- CrO2 (powder, tetragonal, acicular recording particles): saturation magnetisation (experimental) 0.62 T
- Gd0.6Y2.4Fe4.3Ga0.7O12 (film, garnet, epitaxial on (111) GGG, nominal composition): saturation magnetisation (experimental) 0.045 T
- Fe16N2 (film, α', likely value from literature surveys, 298 K): saturation magnetisation (experimental) 2.3 T
- Ba2Ni2Fe12O22 (Y-type, 293 K): saturation magnetisation (experimental) 0.16 T